| compound | unit cell, experimental |
|---|---|
| MgCuGe (P4/nmm, AsCuMg type) | a = 4.007 Å, c = 6.297 Å |
| YbCrO3 (orthorhombic) | a = 5.195 Å, b = 5.51 Å, c = 7.49 Å |
| Al4GePd5 (P213, FeSi type) | a = 4.869 Å |
| Ca4Al4Si4O6(OH)24(H2O)3 (vertumnite, 2M polytype) | a = 5.744 Å, b = 5.766 Å, c = 25.12 Å |